Experimental results

## SbBr3 (78 to 194 K)
Experimental results
volume thermal expansion coefficient: 210 10⁻⁶/K